Values from experiment

Experiment gives KNbO3 (cubic to tetragonal transition) a ferroelectric Curie temperature of 693 K.
Experiment gives Bi4Ti3O12 a ferroelectric Curie temperature of 949 K.